Values from experiment

Researchers measured Li (273 K) and found that its resistivity is 8.45 μΩ cm. Researchers measured TaSi2 (bulk material, depends strongly on preparation) and found that its resistivity is 46.1 μΩ cm. Researchers measured Ag (ideal resistivity, 150 K) and found that its resistivity is 0.72 μΩ cm. Researchers measured VC0.87 (Fm-3m, B1 (NaCl)) and found that its resistivity is 78 μΩ cm. Researchers measured Rb (Im-3m, bcc, ideal resistivity, impurity part subtracted, 273.15 K) and found that its resistivity is 11.6 μΩ cm. When Au (293 K) is measured, the resistivity is 2.21 μΩ cm. When Ru (P63/mmc, hcp, 273 K) is measured, the resistivity is 7.64 μΩ cm. When Cu0.235Ni0.765 (25 wt% Cu, 400 K) is measured, the resistivity is 42.81 μΩ cm. When Cu (drawn, 113 K) is measured, the resistivity is 0.49 μΩ cm. When Pu (δ', 735 K) is measured, the resistivity is 105 μΩ cm. When TaN is measured, the resistivity is 200 μΩ cm. Researchers measured PuC0.85 and found that its resistivity is 230 μΩ cm. When La1.8Sr0.2CuO4 (in the basal plane, 300 K) is measured, the resistivity is 400 μΩ cm. Researchers measured Cs (DC) and found that its resistivity is 20 μΩ cm. When Cu (fcc, 293 K) is measured, the resistivity is 1.694 μΩ cm. When Bi2.14Sr1.77Ca0.92Cu2O8 (along a, 250 K) is measured, the resistivity is 900 μΩ cm. Researchers measured (Ca60Al40)99.8Au0.2 (amorphous, metallic glass) and found that its resistivity is 271 μΩ cm. Researchers measured Zr (standard conditions) and found that its resistivity is 40 μΩ cm. When NiSi2 (film, approximate; metal on polysilicon, sintered at 900 C) is measured, the resistivity is 50 μΩ cm. Researchers measured Al (fcc) and found that its resistivity is 2.45 μΩ cm. Researchers measured Pd81Au4Si15 (amorphous, metallic glass, 300 K) and found that its resistivity is 90 μΩ cm. Researchers measured Pu (P21/m, α, 380 K) and found that its resistivity is 141.4 μΩ cm. When Nb0.33Ti0.67 (arc-melted, cold rolled, 300 K) is measured, the resistivity is 125 μΩ cm. When Cu (annealed standard, 293 K) is measured, the resistivity is 1.724 μΩ cm.